Experimental results

According to lab measurements, Gd2S3 (I-43d, γ, Th3P4-defect structure) has a melting point of 1885 °C.

In the laboratory, Mo3Si (Pm-3n, A15, incongruent, peritectic) shows a melting point of 2025 °C.

In the laboratory, CsHSO4 (tetragonal) shows a melting point of 217 °C.

In the laboratory, HfV2 shows a melting point of 1500 °C.

According to lab measurements, VSi2 (approximate) has a melting point of 1699 °C.

In the laboratory, La2S3 shows a melting point of 2130 °C.

In the laboratory, SbF5 shows a melting point of 8.4 °C.

In the laboratory, Gd(NO3)3(H2O)6.5 shows a melting point of 91 °C.

In the laboratory, CeO2 (approximate) shows a melting point of 2600 °C.

According to lab measurements, Nb5Si3 has a melting point of 2484 °C.

In the laboratory, Ta (cubic) shows a melting point of 2996 °C.

According to lab measurements, PuO2(NO3)2(H2O)6 (hydrate) has a melting point of 140 °C.